NpNi2 (Fd-3m) by measurement -> saturation moment per atom 0.4 μB
Ni0.9232Sn0.0768 (quenched alloy, extrapolated to 0 K, 0 K) by measurement -> saturation moment per atom 0.35 μB
Fe8N (α′, body-centred tetragonal) by measurement -> saturation moment per atom 2.13 μB
Mn1.3V1.4Ti0.3O4 (Fd-3m, spinel, 0 K) by measurement -> saturation moment per atom 0.286 μB
ErFeAl (P63/mmc, MgZn2 type) by measurement -> saturation moment per atom 2.11 μB
Tb3Fe27.0Cr2.0 (C2/m, powder, 4.2 K) by measurement -> saturation moment per atom 0.666 μB
GdFe10Si2 (I4/mmm, ThMn12 type, 4.2 K) by measurement -> saturation moment per atom 0.877 μB
Co2Cr0.6Fe0.4Al (Pm-3m, film, B2, 298 K) by measurement -> saturation moment per atom 0.662 μB
CoFe2O4 (spinel, 0 K) by measurement -> saturation moment per atom 0.563 μB
Mn1.51Ti1.49O4 (Fd-3m, spinel) by measurement -> saturation moment per atom 0.244 μB
Mn1.67Ti1.33O4 (Fd-3m, spinel) by measurement -> saturation moment per atom 0.189 μB
USeTe (Pnma, PbCl2 type) by measurement -> saturation moment per atom 0.3 μB
Mn2VGa (Fm-3m, L2_1) by measurement -> saturation moment per atom 0.415 μB
Ni0.6Zn0.4Fe2O4 (Fd-3m, spinel) by measurement -> saturation moment per atom 0.729 μB
CuFe2O4 (inverse spinel) by measurement -> saturation moment per atom 0.186 μB
Pd0.969Fe0.031 (Fm-3m, polycrystal, fcc, nominal composition, extrapolated to 0 K, 0 K) by measurement -> saturation moment per atom 0.275 μB
Er2Co7B3 (at 4 T, 4 K) by measurement -> saturation moment per atom 0.808 μB
Dy (hexagonal, low temperature) by measurement -> saturation moment per atom 10.4 μB
Y(Co0.85Al0.15)2 by measurement -> saturation moment per atom 0.0782 μB
Ni1.6Co0.4Mn0.8Fe0.2Ga0.8Si0.2 (film, from magnetization, interdiffused multilayer film) by measurement -> saturation moment per atom 1.12 μB
Fe0.803Al0.197 by measurement -> saturation moment per atom 1.74 μB
Co2Cr0.6Fe0.4Al (polycrystal, B2, not annealed) by measurement -> saturation moment per atom 0.875 μB
La0.5Ba0.5CoO3 (perovskite) by measurement -> saturation moment per atom 0.38 μB
Ho3Fe5O12 (garnet, 0 K) by measurement -> saturation moment per atom 0.617 μB